## Zn (fitted to room-temperature data, calorimetric, 298 K)
Experimental results
Debye temperature: 250 K

## Ti3AlCN (312 MAX phase, elastic)
Experimental results
Debye temperature: 795 K

## Ni (fcc, calorimetric)
Experimental results
Debye temperature: 472 K

## Mg2Ge (Fm-3m)
Experimental results
Debye temperature: 363 K

## Ba6.21Eu1.62Ga13.67Si32.50 (polycrystal, from framework atomic displacement parameters, diffraction)
Experimental results
Debye temperature: 381 K

## Ar (solid, from low-temperature heat capacity, calorimetric)
Experimental results
Debye temperature: 92 K

## HfRh3 (Cu3Au type, annealed 3 h at 1700 °C, calorimetric)
Experimental results
Debye temperature: 400 K

## AgBr
Experimental results
Debye temperature: 144 K

## BiCuSeO (P4/nmm, elastic, 298 K)
Experimental results
Debye temperature: 243 K

## CrCl3 (for T near half the Debye temperature, calorimetric)
Experimental results
Debye temperature: 100 K

## Ce (calorimetric, 293 K)
Experimental results
Debye temperature: 120 K

## KCl (mostly from very low temperature heat capacity, calorimetric)
Experimental results
Debye temperature: 230 K

## SnO2 (P42/mnm)
Experimental results
Debye temperature: 570 K

## SrY2O4 (Pnma, ceramic, 98.8% dense, elastic)
Experimental results
Debye temperature: 471 K

## NaI (Fm-3m, rock salt, from Hill average velocities, elastic, 295 K)
Experimental results
Debye temperature: 156.7 K

## Er (from measurements near half the Debye temperature)
Experimental results
Debye temperature: 165 K